{"formula": "(H3PO4)2(H2O) (P21/c, monoclinic, white light, greatest principal value, 298 K)", "source": "measured", "refractive index": 1.5}
{"formula": "LiInSe2 (at 500 nm, as-grown crystal, n_Z, greatest principal value)", "source": "measured", "refractive index": 2.6}
{"formula": "Pb4SiO6 (at 589 nm, α, least principal value)", "source": "measured", "refractive index": 2.3}
{"formula": "TiO2 (P42/mnm, at 1000 nm, rutile)", "source": "measured", "refractive index": 2.6}
{"formula": "Gd3Ga5O12 (at 808 nm, Nd-doped)", "source": "measured", "refractive index": 2}
{"formula": "CaAl2Si4O12(H2O)4 (at 589 nm, laumontite, least principal value)", "source": "measured", "refractive index": 1.5}
{"formula": "CaCO3 (at 589 nm, aragonite, pure aragonite, middle principal value)", "source": "measured", "refractive index": 1.7}
{"formula": "CdS (at 589 nm, greenockite, along c)", "source": "measured", "refractive index": 2.5}
{"formula": "CaMgSi2O6 (C2/c, at 589 nm, diopside, least principal value)", "source": "measured", "refractive index": 1.7}
{"formula": "KAlSi2O6 (at 589 nm, leucite, tetragonal, in the basal plane)", "source": "measured", "refractive index": 1.5}
{"formula": "(NaSiAlO4)4(H2O) (at 589 nm, orthorhombic, middle principal value)", "source": "measured", "refractive index": 1.5}
{"formula": "LiNbO3 (at 1064 nm, along c)", "source": "measured", "refractive index": 2.2}